Experimental results

In the laboratory, HgS (α, cinnabar) shows a density of 8.1 g/cm³.
In the laboratory, HgS (vermilion) shows a density of 8.1 g/cm³.
According to lab measurements, Mg3Si4O10(OH)2 (talc, pigment, from specific gravity) has a density of 2.8 g/cm³.
In the laboratory, RbAl(SO4)2(H2O)12 (cubic, 273 K) shows a density of 1.9 g/cm³.
In the laboratory, CaMn2O4 (Pbcm, marokite) shows a density of 4.6 g/cm³.
According to lab measurements, Na2Fe(CN)5NO(H2O)2 (85 K) has a density of 1.7 g/cm³.
According to lab measurements, B4C (pore-free) has a density of 2.5 g/cm³.
In the laboratory, FeCr2S4 (Fd-3m, daubréelite, calculated from X-ray cell) shows a density of 3.8 g/cm³.
According to lab measurements, Hf (298 K) has a density of 13 g/cm³.
In the laboratory, Sn3N4 (Fd-3m, γ, spinel) shows a density of 7.4 g/cm³.
According to lab measurements, SiO2 (amorphous, approximate value) has a density of 2.2 g/cm³.
In the laboratory, Ca4Al2Fe2O10 shows a density of 3.8 g/cm³.
According to lab measurements, CuCr2Se4 (Fd-3m, ceramic, spinel) has a density of 5.8 g/cm³.
In the laboratory, In2B(PO4)3 (hexagonal, calculated from X-ray cell) shows a density of 3.9 g/cm³.
In the laboratory, H7P(Mo2O7)6(H2O)28 shows a density of 2.5 g/cm³.
In the laboratory, W (theoretical (fully dense)) shows a density of 19 g/cm³.